[measured] Lu4Th5S16 (monoclinic, B-centred cell): unit cell = a = 15.83 Å, b = 10.03 Å, c = 13.12 Å
[measured] Ni0.702Fe0.198Rh0.1 (Fm-3m, polycrystal, fcc): unit cell = a = 3.58 Å